Reported measurements

Measurements on K2S (Fm-3m, antifluorite) yield a unit cell of a = 7.391 Å.
Measurements on Bi4Ti3O12 (film, orthorhombic layered perovskite) yield a unit cell of a = 5.421 Å, b = 5.391 Å, c = 32.763 Å.
By experiment, one obtains for LaCaAl3O7 (P-421m, powder, gehlenite type) a unit cell of a = 7.81 Å, c = 5.17 Å.
By experiment, one obtains for Cu3SnS4 (cubic) a unit cell of a = 10.74 Å.
Measurements on Ag8SiSe6 (cubic, 298 K) yield a unit cell of a = 10.86 Å.
Measurements on Ni2(OH)3Cl (P-3m1, α, C6 type) yield a unit cell of a = 3.15 Å.
By experiment, one obtains for NbP2S8 (P-4n2) a unit cell of a = 12.048 Å, c = 7.207 Å.
Measurements on CaIn2 (P63/mmc, CaIn2 type) yield a unit cell of a = 4.9 Å, c = 7.75 Å.
Measurements on UO2TeO3 (schmitterite) yield a unit cell of a = 7.86 Å, b = 10.089 Å, c = 5.363 Å.
Measurements on Mn1.8Co0.2VAl (Fm-3m, polycrystal, L2_1 Heusler, as-cast, partial atomic disorder, 298 K) yield a unit cell of a = 5.888 Å.
Measurements on LiF (Fm-3m, NaCl type) yield a unit cell of a = 4.028 Å.
By experiment, one obtains for Mo2C (orthorhombic) a unit cell of b = 6.004 Å, c = 5.199 Å.
By experiment, one obtains for Ti (P63/mmc, α) a unit cell of a = 2.956 Å, c = 4.682 Å.
By experiment, one obtains for VO2 (P42/mnm, rutile, metallic phase, above 340 K transition) a unit cell of a = 4.555 Å, c = 2.851 Å.
Measurements on HoB22C2N (trigonal) yield a unit cell of a = 5.614 Å, c = 44.625 Å.
Measurements on TiC (Fm-3m, B1) yield a unit cell of a = 4.33 Å.
Measurements on K2OsBr6 (Fm-3m, K2PtCl6 type (J1_1)) yield a unit cell of a = 10.32 Å.
By experiment, one obtains for K2Ta3Se6 (P-6m2, powder, KNbSe2 type) a unit cell of a = 3.463 Å, c = 17.05 Å.
By experiment, one obtains for LaF3 (hexagonal) a unit cell of c = 7.354 Å.
Measurements on Mg(MnO4)2(H2O)6 (H4_11 type) yield a unit cell of a = 15.69 Å, c = 5.27 Å.
By experiment, one obtains for YMn5.1Fe6.9 (I4/mmm, ThMn12 type) a unit cell of a = 8.528 Å, c = 4.756 Å.
By experiment, one obtains for NbC (face centered cubic) a unit cell of a = 4.47 Å.
Measurements on NH4Cl0.537Br0.463 (powder, solid) yield a unit cell of a = 3.962 Å.
Measurements on KNa2B3Si12O30 (P6/mcc, poudretteite) yield a unit cell of a = 10.24 Å, c = 13.49 Å.